## SiO2 (α-quartz, 298 K)
Measured results
elastic constant C13: 12.6 GPa

## NaNO2 (orthorhombic)
Measured results
elastic constant C13: 15.6 GPa

## Cd (P63/mmc, hcp, adiabatic, 300 K)
Measured results
elastic constant C13: 39.9 GPa

## Al2O3 (R-3c, corundum, 298 K)
Measured results
elastic constant C13: 116 GPa

## Mg (adiabatic, 298 K)
Measured results
elastic constant C13: 21.4 GPa

## CaCO3 (R-3c, calcite)
Measured results
elastic constant C13: 51.2 GPa

## Y (P63/mmc, hcp, 300 K)
Measured results
elastic constant C13: 21 GPa

## Se (hexagonal, 300 K)
Measured results
elastic constant C13: 26.2 GPa

## Gd2(MoO4)3
Measured results
elastic constant C13: 23.5 GPa

## H2 (solid, 4.2 K)
Measured results
elastic constant C13: 0.05 GPa

## KH2PO4 (I-42d, constant electric field, 298 K)
Measured results
elastic constant C13: 16 GPa

## Zn (hexagonal, 298 K)
Measured results
elastic constant C13: 50 GPa